Task: give the experimental result for Ni3Si (film, average in polycrystalline thin film).
Answer: Young's modulus 139 GPa

Q: What Young's modulus has been measured for SiC (ceramic)?
A: 379 GPa.

Q: What Young's modulus has been measured for Ba (Im-3m, bcc)?
A: 13 GPa.

Task: give the experimental result for BeO (ceramic, ceramic of density 2.8 g/cm3).
Answer: Young's modulus 294 GPa

Task: give the experimental result for Mg.
Answer: Young's modulus 45.6 GPa

Q: What Young's modulus has been measured for GeO2 (amorphous)?
A: 43.1 GPa.

Q: What Young's modulus has been measured for BN (film, h-BN, CVD-grown nanosheet, 15 nm thick, in the basal plane)?
A: 1160 GPa.

Task: give the experimental result for Ni (film, evaporated, 1 um film on Si, nanoindentation, 298 K).
Answer: Young's modulus 205 GPa